Measured properties

Cr (Im-3m, bcc, 298 K) by measurement -> elastic constant C44 99 GPa
GaAs (F-43m, zincblende, pure) by measurement -> elastic constant C44 59 GPa
Ni (cubic, adiabatic, 298 K) by measurement -> elastic constant C44 124 GPa
(Fe0.76Mg0.21Ca0.03)3Al2Si3O12 (Ia-3d, garnet) by measurement -> elastic constant C44 93 GPa
Pu (δ (fcc), stabilised with small amount of Ga, 298 K) by measurement -> elastic constant C44 31 GPa
KBr (293 K) by measurement -> elastic constant C44 5.1 GPa
RbMnF3 (298 K) by measurement -> elastic constant C44 32 GPa
NH4Br (cubic) by measurement -> elastic constant C44 6.8 GPa